Task: give the experimental result for Ag (polycrystal, 1073 K).
Answer: Young's modulus 46 GPa

Task: give the experimental result for SiC (whisker, along its axis).
Answer: Young's modulus 483 GPa

Q: What Young's modulus has been measured for Al2O3 (fiber)?
A: 385 GPa.

Q: What Young's modulus has been measured for MgAl2O4 (Fd-3m, ceramic, spinel, sintered, 298 K)?
A: 226 GPa.